Reported measurements

NaCl (at 589 nm, at sodium D line, not extrapolated to infinite wavelength) | measured | electronic permittivity 2.385